formula, source, monoclinic angle β [°]
"Ti50Pd42Fe8 (9R martensite, monoclinic)", measured, 85
"PdP2 (powder, monoclinic, C-centred cell setting)", measured, 126.42
"WO3 (powder, monoclinic)", measured, 90.9
"SrAl2O4 (powder, monoclinic)", measured, 93.4
"PbSnO3 (pseudo-monoclinic perovskite, pseudo-monoclinic perovskite subcell)", measured, 89.75
Cs2Mn(NH2)4 (monoclinic), measured, 95
RbAg(PO3)2, measured, 95.76
"Cs3B13O21 (C2/c setting, 298 K)", measured, 90.281
"Cu2Pb2(SeO4)(SeO3)(OH)4 (schmiederite, monoclinic)", measured, 101.96
CeP5O14 (type I), measured, 90.45
Na2Fe5(Si4O11)2(OH)2 (riebeckite), measured, 104
Ca2SiO4 (larnite), measured, 95
Na4Sn3F10, measured, 91
"K3LuCl6 (powder, K3MoCl6 type, 298 K)", measured, 109.79
Mg2(B4O5(OH)4)2(H2O) (halurgite), measured, 92.2
InTaO4, measured, 91.35
TaAs2 (NbAs2 type), measured, 119.71
Ba(OH)2(H2O)8, measured, 98.95
"Se5S3 (alpha-selenium type, monoclinic, approximate composition, prepared from S:Se = 2:6)", measured, 90.79
LiAlSi4O10 (petalite), measured, 113
CdEr4S7 (Y5S7 type), measured, 105.7
"Sb2O5 (monoclinic, axes may be relabelled to match related structures)", measured, 103.91
"Ag2Te (hessite, monoclinic)", measured, 111.9
Ba6Y2Al4O15 (monoclinic), measured, 91.5